Reported measurements

## PrCo4B
Experimental results
magnetic order: ferromagnetic

## YFeO3 (Pnma, orthorhombic perovskite, with weak ferromagnetism)
Experimental results
magnetic order: antiferromagnetic

## CrTe2 (monolayer, epitaxial monolayer)
Experimental results
magnetic order: antiferromagnetic

## Fe1.5SiO4 (laihunite, ferric M2 sheets)
Experimental results
magnetic order: antiferromagnetic

## V(Cr(CN)6)0.86(H2O)2.8 (amorphous)
Experimental results
magnetic order: ferrimagnetic

## Sn0.841Mn0.159Te (Fm-3m, 1e+21 carriers per cm³, NaCl type, p-type, Sn-rich solid solution)
Experimental results
magnetic order: ferromagnetic

## K2FeF5
Experimental results
magnetic order: antiferromagnetic

## CrO2 (rutile or MoO2 type)
Experimental results
magnetic order: ferromagnetic

## CrSe (non-collinear umbrella spin arrangement)
Experimental results
magnetic order: antiferromagnetic

## IrMn3 (non-collinear)
Experimental results
magnetic order: antiferromagnetic

## Cu0.5In0.5Cr2S4 (spinel)
Experimental results
magnetic order: antiferromagnetic

## Pt3Co (Pm-3m, L1_2, atomically ordered)
Experimental results
magnetic order: ferromagnetic

## LaMn0.5Ga0.5O3
Experimental results
magnetic order: ferromagnetic

## LaOFeAs (spin density wave, orthorhombic phase)
Experimental results
magnetic order: antiferromagnetic

## Pr0.67Sr0.33Mn0.99Fe0.01O3 (Pnma, polycrystal, orthorhombic perovskite)
Experimental results
magnetic order: ferromagnetic

## NdNi4B
Experimental results
magnetic order: ferromagnetic

## BiFeO3 (film, G-type, (001)-oriented 1 um film on SrTiO3, largely relaxed)
Experimental results
magnetic order: antiferromagnetic

## EuO (conducting sample)
Experimental results
magnetic order: ferromagnetic

## Cs2CrCl4
Experimental results
magnetic order: ferromagnetic

## EuTi0.5Nb0.5O3 (Pm-3m, cubic perovskite)
Experimental results
magnetic order: ferromagnetic

## BiFeO3 (perovskite, G-type with cycloidal modulation)
Experimental results
magnetic order: antiferromagnetic

## YMnO3 (orthorhombic, helical)
Experimental results
magnetic order: antiferromagnetic

## Fe2C (ε)
Experimental results
magnetic order: ferromagnetic

## Gd5Si2Ge2 (orthorhombic low-temperature phase)
Experimental results
magnetic order: ferromagnetic

## ErRh4B4 (below 0.75 K, nonsuperconducting state)
Experimental results
magnetic order: ferromagnetic

## Fe3N (ε (hexagonal))
Experimental results
magnetic order: ferromagnetic

## ZrZn2 (weak itinerant-electron ferromagnet)
Experimental results
magnetic order: ferromagnetic

## TbCu6Al6 (I4/mmm, ThMn12 type)
Experimental results
magnetic order: antiferromagnetic

## Sm1.1Dy1.9Ga0.8Fe4.2O12 (Ia-3d, garnet)
Experimental results
magnetic order: ferrimagnetic

## FeSn2 (C16, non-collinear at low temperature, collinear above 93 K)
Experimental results
magnetic order: antiferromagnetic

## UO2 (from neutron experiments)
Experimental results
magnetic order: antiferromagnetic

## DyAlO3
Experimental results
magnetic order: antiferromagnetic